Take the energy gap of AgZnPS4 to be 2.76 eV.

HgEuSnS4 possesses an energy gap of 2.14 eV.

CuV2S4 is a metal, with no energy gap.

Zinc sulfide (Eg = 3.67 eV) is a wide-gap material.